Reported measurements

ZnS (F-43m, zincblende) | measured | density 4.03 g/cm³
Mn3Al2Si3O12 (Ia-3d, spessartite garnet, natural gem, 298 K) | measured | density 4.15 g/cm³
(NH4)2TeO4 (297.65 K) | measured | density 3.024 g/cm³
Na2Fe(SO4)2(OH)(H2O)3 (sideronatrite) | measured | density 2.3 g/cm³